Q: What standard entropy has been measured for CoO (298 K)?
A: 53.03 J/(mol K).

Task: give the experimental result for Fe3P (298 K).
Answer: standard entropy 101.7 J/(mol K)

Q: What standard entropy has been measured for Zr (298 K)?
A: 38.95 J/(mol K).

Task: give the experimental result for CaMgSi2O6 (C2/c, diopside, 298 K).
Answer: standard entropy 142.93 J/(mol K)

Task: give the experimental result for Li (bcc, 298 K).
Answer: standard entropy 28 J/(mol K)

Q: What standard entropy has been measured for KBr (298 K)?
A: 95.9 J/(mol K).

Task: give the experimental result for CuI.
Answer: standard entropy 96.65 J/(mol K)

Q: What standard entropy has been measured for TiN (298 K)?
A: 30.263 J/(mol K).